{"formula": "Al (Fm-3m, fcc, calorimetric)", "source": "lab-measured", "Debye temperature [K]": 380}
{"formula": "RbI (from elastic constants, elastic)", "source": "lab-measured", "Debye temperature [K]": 103}
{"formula": "GaAs (F-43m, zinc blende, diffraction, 298 K)", "source": "lab-measured", "Debye temperature [K]": 246}
{"formula": "Mn", "source": "lab-measured", "Debye temperature [K]": 409}
{"formula": "Li2Pt3B (P4332, cubic, normal state in field above Hc2, calorimetric)", "source": "lab-measured", "Debye temperature [K]": 240}
{"formula": "ZrZn2 (Fd-3m, cubic Laves, MgCu2 type, calorimetric)", "source": "lab-measured", "Debye temperature [K]": 327}
{"formula": "TlBr (diffraction)", "source": "lab-measured", "Debye temperature [K]": 95}
{"formula": "Os (calorimetric)", "source": "lab-measured", "Debye temperature [K]": 467}